Laboratory data

- Ca24Al28O64 (C12A7:e- electride, electride, cage oxygen ions replaced by electrons): work function (measured) 2.4 eV
- Ca12Al14O32 (C12A7 electride, mechanically polished in ultrahigh vacuum, extrapolated to zero bias and photocurrent, approximate): work function (measured) 2.4 eV